By experiment, one obtains for GaP (F-43m, zincblende, 300 K) a smallest direct gap of 2.78 eV.
Measurements on GaP (0 K) yield a smallest direct gap of 2.9 eV.
Measurements on GaP yield a smallest direct gap of 2.9 eV.
Measurements on PbS (Fm-3m, rocksalt, direct, 300 K) yield a smallest direct gap of 0.41 eV.
Measurements on FeSi2 (film, β, direct, extrapolated to 0 K, optical absorption, 0 K) yield a smallest direct gap of 0.9 eV.
By experiment, one obtains for GaP (surface barrier photoresponse) a smallest direct gap of 2.64 eV.
By experiment, one obtains for FeSi2 (Cmce, film, β, film on Si substrate, optical absorption) a smallest direct gap of 0.87 eV.
Measurements on Pb5Bi12Se23 yield a smallest direct gap of 0.38 eV.
By experiment, one obtains for C (Fd-3m, diamond, Γ25'v to Γ15c) a smallest direct gap of 7.3 eV.
Measurements on Mg2Ge (77 K) yield a smallest direct gap of 1.67 eV.
Measurements on BaZrO3 (cubic perovskite, Γ-Γ) yield a smallest direct gap of 5.3 eV.
Measurements on LiNbO3 (direct transition, 298 K) yield a smallest direct gap of 4.3 eV.
Measurements on GaP yield a smallest direct gap of 2.79 eV.
Measurements on Ga0.25Al0.75As (Schottky barrier photoresponse, 300 K) yield a smallest direct gap of 2.42 eV.
Measurements on GaP (298 K) yield a smallest direct gap of 2.65 eV.
Measurements on GaP (at zone centre, 0 K) yield a smallest direct gap of 2.8 eV.
By experiment, one obtains for SrTiO3 (cubic perovskite) a smallest direct gap of 3.75 eV.
By experiment, one obtains for AlAs (F-43m, zincblende, excitonic gap, high impurity content, photoluminescence, 300 K) a smallest direct gap of 3.03 eV.
Measurements on CdIn2Se4 (β, absorption, 300 K) yield a smallest direct gap of 1.49 eV.
Measurements on C (Fd-3m, diamond) yield a smallest direct gap of 7.35 eV.
Measurements on GaP (F-43m, zincblende) yield a smallest direct gap of 2.73 eV.
By experiment, one obtains for CdO (polycrystal, optical, degenerate n-type, annealed at 800 C, Burstein-shifted, photocurrent spectroscopy) a smallest direct gap of 2.22 eV.
Measurements on Si (transition at zone centre) yield a smallest direct gap of 3.4 eV.
Measurements on Si (at Γ point, 5 K) yield a smallest direct gap of 3.45 eV.